Experimental results

## NbN0.75
Measured results
Vickers hardness: 1780 kgf/mm²

## VN (film, fcc)
Measured results
Vickers hardness: 1500 kgf/mm²